Experiments find that MgSO3(H2O)6 has a density of 1.7 g/cm³.
Experiment gives SiO2 (quartz, specific gravity, natural mineral, 298 K) a density of 2.6 g/cm³.
Experiments find that Sb (specific gravity) has a density of 6.7 g/cm³.
Experiments find that VN (Fm-3m, rocksalt, X-ray density) has a density of 6 g/cm³.
Experiments find that Co(IO3)2(H2O)6 (294 K) has a density of 3.7 g/cm³.
Experiment gives KReO4 (I41/a, tetragonal) a density of 4.7 g/cm³.
Experiment gives Ca (cubic, 293 K) a density of 1.6 g/cm³.
Experiments find that SiO2 (high-temperature tridymite, high-temperature form) has a density of 2.2 g/cm³.
Experiments find that NaNiFe2(AsO4)3 (P21/c, X-ray density) has a density of 3.4 g/cm³.
Experiment gives K4Bi2Br10(H2O)4 (Pnma) a density of 3.7 g/cm³.
Experiments find that ZrH1.85 (ε) has a density of 5.6 g/cm³.
Experiment gives Na2MnB3P2O11(OH)(H2O)0.67 (hexagonal, calculated from X-ray cell) a density of 2.7 g/cm³.
Experiments find that SrNa0.25Ta0.75O3 (perovskite, X-ray density) has a density of 6.9 g/cm³.
Experiment gives NiB (orthorhombic, theoretical density) a density of 7.2 g/cm³.
Experiment gives CsRh(SO4)2(H2O)12 (yellow octahedral crystals) a density of 2.2 g/cm³.
Experiment gives Hg3Tl4Sb2As8S20 (Aea2, vrbaite) a density of 5.4 g/cm³.